Values from experiment

| composition | refractive index, measured |
|---|---|
| KAlSi3O8 (at 643 nm, sanidine, least principal value) | 1.5184 |